Experimental results

formula & method & Pockels coefficient [pm/V] \\
\hline
LiNbO3 (at 632.8 nm, 3m, r13, unclamped) & experiment & 9.6 \\
CdTe (at 23350 nm, cubic (-43m), r41) & experiment & 5.5 \\
LiNbO3 (at 632.8 nm, r13, unclamped, stoichiometric, 298 K) & experiment & 10 \\
LiNbO3 (r33; Li/Nb = 0.95) & experiment & 30 \\
LiNbO3 (at 633 nm) & experiment & 31 \\
Ba2NaNb5O15 (at 633 nm, orthorhombic, r42, high frequency (clamped)) & experiment & 75 \\
KNbO3 (r13, unclamped) & experiment & 28 \\
BaTiO3 (tetragonal, r33, unclamped, 293 K) & experiment & 80 \\